Reported measurements

When InP (film, 2.1e+16 carriers per cm³, n-type epilayer grown by CBE, Hall) is measured, the electron mobility is 2080 cm²/(V s).